Measurements on Mn3As2 (slightly Mn-deficient, one Mn site 79.1% occupied) yield a unit cell of a = 13.856 Å, b = 3.777 Å, c = 13.622 Å.

Measurements on ZnO (film, Ag-implanted 1e17 ion/cm2, recovered unstrained crystallites, along c) yield a unit cell of c = 5.211 Å.

Measurements on GeSe0.6Te0.4 (hexagonal, 296 K) yield a unit cell of a = 3.848 Å, c = 15.69 Å.

Measurements on Mo0.72N0.28 (β, face-centered tetragonal) yield a unit cell of a = 4.18 Å.

Measurements on CeMg3 (Fm-3m, D0_3 (BiF3 type)) yield a unit cell of a = 7.438 Å.

Measurements on AgTlPbAs2S5 (hatchite, triclinic) yield a unit cell of c = 8.01 Å.

Measurements on PbAlBO4 (sillimanite group) yield a unit cell of a = 8.021 Å, b = 6.921 Å, c = 5.713 Å.

By experiment, one obtains for KIO3 (E2_1 (perovskite type)) a unit cell of a = 4.47 Å.

By experiment, one obtains for K2MnF4 (I4/mmm, K2NiF4 type, tetragonal, 298 K) a unit cell of a = 4.166 Å, c = 13.217 Å.

Measurements on ThCu3Mn2Cr2O12 (Im-3, CaCu3Mn4O12 type) yield a unit cell of a = 7.32 Å.

Measurements on C (graphite) yield a unit cell of a = 2.464 Å, c = 6.711 Å.

By experiment, one obtains for CaCO3 (powder, aragonite, precipitated at 80 C, no additive) a unit cell of a = 4.96 Å, b = 7.972 Å, c = 5.75 Å.

Measurements on Ho3Fe5O12 (Ia-3d, garnet) yield a unit cell of a = 12.38 Å.

By experiment, one obtains for LaGe (powder, FeB type) a unit cell of a = 8.474 Å, b = 4.118 Å, c = 6.097 Å.

By experiment, one obtains for FeCr2S4 (Fd-3m, powder, daubreelite) a unit cell of a = 9.981 Å.

Measurements on BaB6 (Pm-3m, CaB6 type) yield a unit cell of a = 4.268 Å.